Measured properties

## SnS (amorphous, film, indirect, chemical bath deposited)
Experimental results
optical gap: 1.5 eV

## CaV2O4 (onset of optical conductivity, optical conductivity from reflectivity)
Experimental results
optical gap: 0.1 eV

## NiO (film, annealed, direct, nanocrystalline film with about 13 nm crystals, optical absorption)
Experimental results
optical gap: 3.6 eV

## UO2 (Fm-3m, fluorite, approximate value)
Experimental results
optical gap: 2.0 eV

## Si0.70Ge0.30 (amorphous, film, hydrogenated (a-Si1-xGex:H))
Experimental results
optical gap: 1.5 eV

## CuBr (optical, 300 K)
Experimental results
optical gap: 2.9 eV

## LiNbO3
Experimental results
optical gap: 3.7 eV

## Si0.98H0.02 (amorphous, film, a-Si:H, 2% H by SIMS, sputtered, optical transmission)
Experimental results
optical gap: 1.5 eV

## Si (amorphous, film, annealed; photon energy where absorption coefficient is 100 cm-1, 298 K)
Experimental results
optical gap: 1.3 eV

## Sb0.14GaN (film, wurtzite, p-type, sputtered at 400 C, nominal target composition)
Experimental results
optical gap: 2.8 eV

## SnSe (film, orthorhombic, direct, p-type, Sn-deficient film (Sn0.91Se by EDX), optical absorption)
Experimental results
optical gap: 1.2 eV

## EuSe (absorption edge, approximate, 27 K)
Experimental results
optical gap: 2.0 eV

## WO3 (amorphous, film, electrodeposited at -0.8 V for 200 s, direct-allowed Tauc exponent, UV-Vis Tauc plot)
Experimental results
optical gap: 3.4 eV

## Bi2S2.85Cl0.15 (polycrystal, orthorhombic, Cl-doped, 2.0 mL HCl in synthesis, Kubelka-Munk optical absorption)
Experimental results
optical gap: 1.3 eV

## La0.8Ca0.2Cr0.84Co0.1Fe0.06O3 (direct, (αhν)^2 plot, UV-vis absorption)
Experimental results
optical gap: 2.3 eV

## Fe2O3 (R-3c, film, α, as-deposited, contains Fe(II), indirect-type plot, optical absorption Tauc plot)
Experimental results
optical gap: 2.0 eV